Reported measurements

composition	monoclinic angle β (measured) [°]
ScPO4(H2O)2 (kolbeckite)	90.75
YO(OH) (monoclinic)	109.1
Cu2(OH)3Cl (botallackite type)	93.75
SbTeI (monoclinic)	81.12